Values from experiment

compound & method & Curie temperature [K] \\
\hline
Zn0.91Cr0.09O (film) & experiment & 495 \\